Measured properties

PbAs2S4 (sartorite) | measured | unit cell a = 19.62 Å, b = 7.89 Å, c = 4.19 Å
Ti0.969Mo0.031 (α″ martensite (orthorhombic)) | measured | unit cell a = 2.965 Å
RuAsS (arsenopyrite type, 298 K) | measured | unit cell c = 6.025 Å
Rb2MnBrCl3 (I4/mmm, powder, K2NiF4 type) | measured | unit cell a = 5 Å, c = 16.588 Å
Li (Fm-3m, fcc, 77 K) | measured | unit cell a = 4.41 Å
K2NaScF6 (Fm-3m, cubic Fm3m elpasolite) | measured | unit cell a = 8.472 Å
K2FeF5 (298 K) | measured | unit cell a = 7.399 Å
LiAlSiO4 (R-3, eucryptite) | measured | unit cell a = 13.473 Å, c = 9.001 Å